- CdS (polycrystal, hexagonal, polycrystal average from single-crystal data, 293 K): Young's modulus (experimental) 42 GPa
- MgO (ceramic, theoretical density): Young's modulus (experimental) 300 GPa
- Zr (annealed, 293 K): Young's modulus (experimental) 94 GPa
- B4C (ceramic, sintered): Young's modulus (experimental) 440 GPa
- H2O (ice): Young's modulus (experimental) 9.65 GPa
- Si3N4 (ceramic, commercial dense grade N600, 293 K): Young's modulus (experimental) 285 GPa
- Ti0.7Nb0.3 (polycrystal, β, annealed 800 C, water quenched): Young's modulus (experimental) 66 GPa
- Zr0.97Y0.06O2.03 (ceramic, tetragonal, 3 mol% Y2O3 in solid solution): Young's modulus (experimental) 210 GPa
- GaAs (F-43m, zincblende, along [100]): Young's modulus (experimental) 85.9 GPa
- SiC (ceramic, sintered with Al2O3 additive, commercial beta-SiC powder, 298 K): Young's modulus (experimental) 406 GPa
- In (polycrystal, annealed 1 week at 100-130 C): Young's modulus (experimental) 10.8 GPa
- Al (polycrystal, rod, 291 K): Young's modulus (experimental) 70.61 GPa
- Zr (polycrystal): Young's modulus (experimental) 93.8 GPa
- Si (Si(100) substrate, indentation modulus, along [100]): Young's modulus (experimental) 133.3 GPa
- Si3N4 (ceramic, β, 0.4% porosity, sintered with 5 wt% Yb2O3, 298 K): Young's modulus (experimental) 317 GPa
- La: Young's modulus (experimental) 37.9 GPa
- SiC (ceramic, approximately 5% porosity): Young's modulus (experimental) 470 GPa
- H2O (ice): Young's modulus (experimental) 9.36 GPa
- Si3N4 (ceramic, commercial dense grade): Young's modulus (experimental) 320 GPa
- B (filament): Young's modulus (experimental) 410 GPa
- Al2O3 (ceramic, coarse-grained): Young's modulus (experimental) 360 GPa
- Be (polycrystal, fine grain): Young's modulus (experimental) 310 GPa
- C (polycrystal, graphite, 95% dense): Young's modulus (experimental) 9 GPa
- Ti45Zr20Be35 (amorphous): Young's modulus (experimental) 96.8 GPa